Q: What heat capacity has been measured for Fe3C (298 K)?
A: 106.3 J/(mol K).

Task: give the experimental result for WC (298 K).
Answer: heat capacity 35.7 J/(mol K)

Q: What heat capacity has been measured for SiC (ceramic, sintered, 298 K)?
A: 26.8 J/(mol K).

Task: give the experimental result for Si (Fd-3m, diamond).
Answer: heat capacity 19.52 J/(mol K)

Task: give the experimental result for BeCl2 (β, 298 K).
Answer: heat capacity 62.4 J/(mol K)

Q: What heat capacity has been measured for Au (fcc)?
A: 25.6 J/(mol K).

Q: What heat capacity has been measured for Sb (rhombohedral, 298 K)?
A: 25.2 J/(mol K).

Q: What heat capacity has been measured for NiSO4(H2O)6 (green, 298 K)?
A: 327.86 J/(mol K).

Q: What heat capacity has been measured for Pt (mean specific heat)?
A: 26.1 J/(mol K).

Q: What heat capacity has been measured for Ag (99.99 wt% min purity)?
A: 25.2 J/(mol K).

Task: give the experimental result for Mg (mean over 0 to 100 C, 273 to 373 K).
Answer: heat capacity 25 J/(mol K)

Q: What heat capacity has been measured for Li (listed as constant-volume value, 298 K)?
A: 24.4 J/(mol K).

Q: What heat capacity has been measured for Th (273 to 373 K)?
A: 27.1 J/(mol K).

Q: What heat capacity has been measured for HgI2?
A: 79.8 J/(mol K).

Q: What heat capacity has been measured for FeSO4 (298 K)?
A: 101 J/(mol K).

Task: give the experimental result for Ni (fcc).
Answer: heat capacity 26.07 J/(mol K)